As measured, LiClO3 is found to have a melting point of 125 °C.
I2 was studied experimentally, and its melting point equals 114.5 °C.
As measured, KTiF5 is found to have a melting point of 480 °C.
YAlO3 (perovskite, Ce-doped) was studied experimentally, and its melting point equals 1875 °C.
As measured, MoC is found to have a melting point of 2527 °C.
ThN (cubic) was studied experimentally, and its melting point equals 2820 °C.
As measured, Ta2B (incongruent) is found to have a melting point of 2380 °C.
As measured, B2O3 is found to have a melting point of 460 °C.
HfC (Fm-3m, NaCl type) was studied experimentally, and its melting point equals 3830 °C.
As measured, CaGeO3 (wollastonite type, congruent) is found to have a melting point of 1420 °C.
WF6 was studied experimentally, and its melting point equals 2.35 °C.
NiFe2O4 was studied experimentally, and its melting point equals 1660 °C.
Al2SiO5 (Pnma, sillimanite, incongruent) was studied experimentally, and its melting point equals 1545 °C.
PbS was studied experimentally, and its melting point equals 1100 °C.
As measured, PoBr4 (approximate) is found to have a melting point of 330 °C.
As measured, FeO (cubic) is found to have a melting point of 1369 °C.
S (β) was studied experimentally, and its melting point equals 115.21 °C.
Y2Te3 was studied experimentally, and its melting point equals 1525 °C.
Ir was studied experimentally, and its melting point equals 2440 °C.
As measured, SrTiO3 is found to have a melting point of 2000 °C.
Mg2Si (congruent) was studied experimentally, and its melting point equals 1087 °C.
As measured, KNbCl6 is found to have a melting point of 394.2 °C.
Al2O3 (corundum) was studied experimentally, and its melting point equals 2050 °C.
As measured, SrSi2 (cubic) is found to have a melting point of 1100 °C.
As measured, Sm2O3 is found to have a melting point of 2335 °C.
As measured, Be4(ClO4)6O is found to have a melting point of 165 °C.
Li3PO4(H2O)12 was studied experimentally, and its melting point equals 100 °C.
As measured, Cs3UF7 is found to have a melting point of 980 °C.
W2B5 (incongruent) was studied experimentally, and its melting point equals 2370 °C.
Bi12TiO20 was studied experimentally, and its melting point equals 875 °C.
InCl (red form) was studied experimentally, and its melting point equals 225 °C.
As measured, CaAl2Si2O8 (anorthite, congruent) is found to have a melting point of 1553 °C.